Reported measurements

As measured, SiC (P63mc, 4H, in the basal plane) is found to have an electron mobility of 1000 cm²/(V s). Ga0.83In0.17P (7e+16 carriers per cm³, n-type, S-doped, Hall, 300 K) was studied experimentally, and its electron mobility equals 120 cm²/(V s). CdO (film, 2.4e+19 carriers per cm³, n-type, LPCVD film deposited at 450 C) was studied experimentally, and its electron mobility equals 216 cm²/(V s). ZnSb (Pbca, orthorhombic, 100 K) was studied experimentally, and its electron mobility equals 800 cm²/(V s). As measured, GaAs (9.3e+16 carriers per cm³, n-type, Bridgman-grown, mainly silicon contaminated, 300 K) is found to have an electron mobility of 4550 cm²/(V s). GaN (P63mc, film, 7.4e+17 carriers per cm³, wurtzite, n-type, untreated oriented nanofilm on Si, Hall) was studied experimentally, and its electron mobility equals 2.45 cm²/(V s). As measured, Ge (diamond, Hall, 300 K) is found to have an electron mobility of 4500 cm²/(V s). Si (intrinsic (undoped), 300 K) was studied experimentally, and its electron mobility equals 1350 cm²/(V s).